{"formula": "YRuB2 (LuRuB2 type, oP16)", "source": "lab-measured", "superconducting temperature [K]": 7.8}
{"formula": "Cu1.8Mo6S8 (Chevrel, PbMo6S8 type)", "source": "lab-measured", "superconducting temperature [K]": 10.8}
{"formula": "Bi2Sr2Ca2Cu3O10 (film, 2223, zero resistance; film also contains 2212 phase)", "source": "lab-measured", "superconducting temperature [K]": 107}
{"formula": "HfN0.85 (Fm-3m, B1 (NaCl))", "source": "lab-measured", "superconducting temperature [K]": 8.7}
{"formula": "YBa2Cu3O7 (Ortho I orthorhombic, oxygen deficiency x approximately 0)", "source": "lab-measured", "superconducting temperature [K]": 93}
{"formula": "Bi1.8Pb0.2Ba1.8Ti0.2Ca2Cu3O10 (ceramic, midpoint of resistive transition, nominal composition)", "source": "lab-measured", "superconducting temperature [K]": 113.7}
{"formula": "NdO0.85FeAs", "source": "lab-measured", "superconducting temperature [K]": 52}
{"formula": "Mo21Re22Ru27Pd14Pt17C30 (fcc)", "source": "lab-measured", "superconducting temperature [K]": 1.75}
{"formula": "Mo0.05Tc0.95", "source": "lab-measured", "superconducting temperature [K]": 10.8}
{"formula": "AgMo4S5 (upper end of transition, lower end 7.41 K)", "source": "lab-measured", "superconducting temperature [K]": 7.77}
{"formula": "SnAs (Fm-3m, NaCl structure)", "source": "lab-measured", "superconducting temperature [K]": 3.5}
{"formula": "Ba0.86La0.14Fe2As2 (film, resistive onset, epitaxial film, maximum over La content)", "source": "lab-measured", "superconducting temperature [K]": 22.4}
{"formula": "Y0.5Sc0.5Ba2Cu3O7 (approximate; oxygen content 7-delta, delta unspecified; single-phase nature disputed)", "source": "lab-measured", "superconducting temperature [K]": 89}
{"formula": "U (Cmcm, α, filamentary superconductivity)", "source": "lab-measured", "superconducting temperature [K]": 0.8}
{"formula": "Yb2.75C60 (orthorhombic)", "source": "lab-measured", "superconducting temperature [K]": 6}
{"formula": "Am (vapour deposited sample)", "source": "lab-measured", "superconducting temperature [K]": 0.79}
{"formula": "Li2IrSi3", "source": "lab-measured", "superconducting temperature [K]": 3.8}
{"formula": "Ge13Lu3Ru4 (cP40 (Pr3Rh2Sn13 type))", "source": "lab-measured", "superconducting temperature [K]": 2.3}
{"formula": "Li0.9Mo6O17 (approximate)", "source": "lab-measured", "superconducting temperature [K]": 2}
{"formula": "NbPRh (C37 (Co2Si type))", "source": "lab-measured", "superconducting temperature [K]": 4.08}
{"formula": "SmBa2Cu3O7 (ceramic, layered perovskite)", "source": "lab-measured", "superconducting temperature [K]": 85}
{"formula": "LiTi2O4 (approximate)", "source": "lab-measured", "superconducting temperature [K]": 12.4}
{"formula": "YBa2Cu3O7 (ceramic, bulk)", "source": "lab-measured", "superconducting temperature [K]": 90}
{"formula": "LaFeAsO0.9F0.1 (approximate maximum, y about 0.1)", "source": "lab-measured", "superconducting temperature [K]": 26}
{"formula": "YBa2Cu3O7 (approximate maximum, at full oxygen content)", "source": "lab-measured", "superconducting temperature [K]": 93}
{"formula": "Ti0.475Nb0.475Mo0.05 (annealed 1300 C, cold rolled)", "source": "lab-measured", "superconducting temperature [K]": 8.3}
{"formula": "Ni0.3Th0.7 (D10_2)", "source": "lab-measured", "superconducting temperature [K]": 1.98}
{"formula": "W3P (D0e)", "source": "lab-measured", "superconducting temperature [K]": 2.26}
{"formula": "Nb3Sn (fused at 1500 C, annealed at 1250 C)", "source": "lab-measured", "superconducting temperature [K]": 18.08}
{"formula": "Bi2Sr2CaCu2O8 (Bi-2212, annealed in N2 at 600 C, oxygen deficient)", "source": "lab-measured", "superconducting temperature [K]": 89}
{"formula": "Ga (metastable intermediate phase formed from amorphous at 15 K)", "source": "lab-measured", "superconducting temperature [K]": 6.2}
{"formula": "Hg0.9Mo0.1Ba2CuO4.2 (1201, midpoint, as synthesised)", "source": "lab-measured", "superconducting temperature [K]": 68}